Values from experiment

compound, source, magnetic anisotropy constant [MJ/m³]
"CoPt (L1_0, uniaxial constant Ku, 298 K)", measured, 4.9
"YCo4B (K1, 4.2 K)", measured, -0.35
Mn0.57Ni0.20Fe2.23O4 (298 K), measured, -0.0028
"Gd (coefficient of sin^2(theta), zero pressure, 77 K)", measured, -0.038
"BaMnZnFe16O27 (W-type, K1, 293 K)", measured, 0.19
"BaFe12O19 (hexagonal, 300 K)", measured, 0.25
Mn0.98Co0.038Fe1.97O4 (200 K), measured, 0.01122
"Li0.5Fe2.5O4 (inverse spinel, ordered, 77 K)", measured, -0.0127
"Ni50.0Mn28.9Ga21.1 (martensite, NM after mechanical testing)", measured, -0.248
Al0.21Fe2.80O4 (298 K), measured, -0.012
"Y3Fe5O12 (cubic, 298 K)", measured, -0.0005
"FePt (P4/mmm, L1_0, approximate value)", measured, 7